| composition | density [g/cm³], measured |
|---|---|
| La4Ge3S12 (rhombohedral, 200 K) | 4.372 |
| V2O5 | 3.335 |
| Ba4Fe2S7.333 (P-1) | 4.15 |
| KAlSi3O8 (microcline) | 2.59 |
| Na (given as specific gravity) | 0.971 |
| HgTe (290 K) | 8.081 |
| Pm (hexagonal, 293 K) | 7.26 |
| SrI2 (approximate) | 4.5 |
| Gd(IO3)3 (calculated X-ray density) | 5.68 |
| K2Mn3S4 (orthorhombic) | 2.83 |
| NaBaPO4(H2O)9 (P213, nabaphite) | 2.3 |
| PuO2 (Fm-3m, fluorite) | 11.44 |
| KH2PO4 (given as specific gravity) | 2.338 |
| Cu2O(SO4) (C2/m, dolerophanite, 298 K) | 4.171 |
| CaCO3 (R-3c, calcite, given as specific gravity) | 2.7 |
| Ca2(AlO2)4(SiO2)8(H2O)13 (chabazite, hydrated zeolite) | 2.05 |
| Ti3Al | 4.2 |
| Am2O3 (body-centred cubic) | 10.573 |
| Mg2Al4Si5O18 (cordierite) | 2.58 |
| UOS | 9.6 |
| HgGa2Se4 (I-4) | 6.1 |
| FeS2 (marcasite, 298 K) | 4.885 |
| TbB6 (Pm-3m, cubic, CsCl type) | 5.39 |
| Na2SO3(H2O)7 (monoclinic, 298 K) | 1.56 |
| TlMnCrF6 (cubic) | 5.119 |
| Pd3Pb2Se2 | 10.131 |
| ZnCO3 (R-3c, smithsonite, calculated from X-ray cell) | 4.43 |
| BaF2 (cubic) | 4.78 |
| CaFeSi2O6 (hedenbergite, monoclinic) | 3.56 |
| Eu2O3 (cubic) | 7.27 |
| SrCl2 (Fm-3m, fluorite, 300 K) | 3.052 |
| CdHg4O4(CrO4) (Pbca, X-ray density, 298 K) | 8.459 |